Experimental results

formula	unit cell (experimental)
BiUO4 (Fm-3m, powder, fluorite, Bi and U disordered on one site)	a = 5.478 Å
CaTeO2(CO3) (mroseite)	a = 6.988 Å, b = 11.201 Å, c = 10.566 Å
Ba(OH)2(H2O)3	a = 7.64 Å, b = 11.403 Å, c = 5.965 Å
UCu3Mn2Al7 (polycrystal)	a = 8.775 Å, c = 5.086 Å
La2Co14B (P42/mnm, tetragonal, 298 K)	c = 12.01 Å
KH2PO4	c = 6.962 Å
K2NaBi(NO2)6	a = 10.9 Å
NaAl(PO4)F (lacroixite)	a = 6.414 Å, b = 8.207 Å, c = 6.885 Å